Experiment gives LuBa2Cu3O7 (film, fully oxygenated O7-δ, 300 nm epitaxial film on LaAlO3) a superconducting temperature of 87 K.

Experiments find that Nb3Sn (polycrystal, A15, midpoint, doped with 0.3 at.% Zr) has a superconducting temperature of 18 K.